Reported measurements

NaCl | experimental | Schottky defect formation energy 2.4 eV
NaCl | experimental | Schottky defect formation energy 2.44 eV
PbCl2 | experimental | Schottky defect formation energy 1.6 eV
LiF (anion contribution neglected) | experimental | Schottky defect formation energy 2.4 eV
KBr (enthalpy per Schottky pair) | experimental | Schottky defect formation energy 2.4 eV
NaCl (per vacancy pair) | experimental | Schottky defect formation energy 2.3 eV
KBr | experimental | Schottky defect formation energy 2.36 eV
KCl (includes vacancies bound in neutral pairs) | experimental | Schottky defect formation energy 2.41 eV